Values from experiment

According to lab measurements, TlTbTe2 (monoclinic) has a unit cell of a = 7.85 Å, b = 17.52 Å, c = 4.31 Å.

According to lab measurements, NiI2 (R-3m) has a unit cell of a = 3.929 Å, c = 19.811 Å.

In the laboratory, Fe0.25Ni0.25Pt0.5 (P4/mmm, L1_0) shows a unit cell of a = 3.837 Å, c = 3.656 Å.

According to lab measurements, F2 (Pm-3n, β) has a unit cell of a = 6.67 Å.